Measurements on UPb (tetragonal) yield a unit cell of a = 11.04 Å, c = 10.6 Å.
By experiment, one obtains for Rb5Hg19 (defect BaAl4 type, tetragonal) a unit cell of a = 11.561 Å, c = 10.51 Å.
By experiment, one obtains for Ca2(UO2)3(PO4)2(OH)4(H2O)4 (phurcalite) a unit cell of a = 17.426 Å, b = 16.062 Å, c = 13.592 Å.
Measurements on HoCo12B6 (R-3m, SrNi12B6 type, 298 K) yield a unit cell of c = 7.454 Å.